According to lab measurements, FeWO4 has a unit cell of a = 4.753 Å. In the laboratory, Pb8OCl6(As2O5)2 (gebhardite) shows a unit cell of a = 6.724 Å, b = 11.2 Å, c = 34.19 Å. In the laboratory, Sr3Y(PO4)3 (I-43d, powder, eulytite) shows a unit cell of a = 10.096 Å. According to lab measurements, Nd(OH)2Cl (1s monoclinic) has a unit cell of a = 6.213 Å. In the laboratory, AuPb2 (I4/mcm, Fe2B type) shows a unit cell of a = 7.31 Å, c = 5.644 Å. According to lab measurements, Zr2Ga3 (Zr2Al3 type) has a unit cell of a = 5.497 Å, b = 9.444 Å, c = 13.755 Å. According to lab measurements, Ce1.1208Fe4B4 (Fe-B sublattice subcell of composite structure, 298 K) has a unit cell of c = 3.91 Å. In the laboratory, PuO2 (powder, 244Pu isotope, 298 K) shows a unit cell of a = 5.395 Å. In the laboratory, LiAg (Pm-3m, β, CsCl type, 298 K) shows a unit cell of a = 3.17 Å. According to lab measurements, Na(BH4)0.08Cl0.92 (Fm-3m, powder, NaCl-type) has a unit cell of a = 5.658 Å. According to lab measurements, Ba2InSbO6 (cubic, small cell, half the doubled cell edge) has a unit cell of a = 4.13 Å. In the laboratory, Al3V (I4/mmm, D022) shows a unit cell of a = 3.78 Å, c = 8.321 Å. According to lab measurements, NH3(OH)Cl (monoclinic) has a unit cell of a = 6.95 Å, b = 5.95 Å, c = 7.69 Å. According to lab measurements, CeTe3 (NdTe3 type) has a unit cell of a = 4.398 Å. According to lab measurements, NiSb (P63/mmc, NiAs type) has a unit cell of a = 3.91 Å, c = 5.13 Å. According to lab measurements, U(OH)2SO4 (orthorhombic) has a unit cell of a = 11.575 Å, b = 5.926 Å, c = 6.969 Å. According to lab measurements, Tl2Mo6Te6 (P63/m) has a unit cell of a = 9.441 Å. According to lab measurements, GdNi2.8Ga2.2 (HoNi2.6Ga2.4 type) has a unit cell of a = 8.77 Å, c = 4.13 Å. In the laboratory, MoO3 (α) shows a unit cell of a = 3.966 Å, b = 13.848 Å, c = 3.696 Å. According to lab measurements, Ca2Al(PO4)2OH (bearthite, monoclinic) has a unit cell of b = 5.734 Å. According to lab measurements, Ca6Si3O11(OH)2 (dellaite) has a unit cell of a = 6.84 Å, b = 6.94 Å, c = 12.89 Å. According to lab measurements, Ta2C (hexagonal) has a unit cell of a = 3.097 Å, c = 4.94 Å. In the laboratory, Re (hexagonal) shows a unit cell of a = 2.761 Å, c = 4.458 Å. According to lab measurements, Al4.127Fe0.126Ti0.076Si1.671O9.836 (mullite, mullite phase in sintered ceramic) has a unit cell of a = 7.559 Å, b = 7.701 Å, c = 2.888 Å. In the laboratory, Zn2SiO4 (R-3, willemite) shows a unit cell of a = 13.93 Å, c = 9.31 Å. In the laboratory, Pt5InP (tetragonal) shows a unit cell of a = 3.93 Å, c = 6.95 Å. In the laboratory, K2CaFe(NO2)6 shows a unit cell of a = 10.19 Å. In the laboratory, Ho (hex) shows a unit cell of a = 3.58 Å. According to lab measurements, KNO3 (orthorhombic) has a unit cell of a = 5.4 Å, b = 9.14 Å, c = 6.41 Å. According to lab measurements, SnS2 (CdI2 type) has a unit cell of a = 3.65 Å, c = 5.89 Å. According to lab measurements, Co2Si (C37, Pbnm setting) has a unit cell of a = 7.1 Å, b = 4.91 Å, c = 3.73 Å. In the laboratory, Ho3FeB7 (Y3FeB7 type, 298 K) shows a unit cell of b = 15.5 Å.